- BeO (ceramic, at 1 kHz, 99.5% pure): static permittivity (measured) 6.7
- LaAlO3 (rhombohedrally distorted perovskite, orientational average): static permittivity (measured) 23.7
- NaNO2 (orthorhombic, along c, 298 K): static permittivity (measured) 5
- Ba5SrNb4TiO18 (ceramic, microwave frequency): static permittivity (measured) 50.8